By experiment, one obtains for MgB2 (hexagonal) a unit cell of a = 3.084 Å, c = 3.522 Å. By experiment, one obtains for MgRhFeO4 (Fd-3m, polycrystal, spinel) a unit cell of a = 8.439 Å.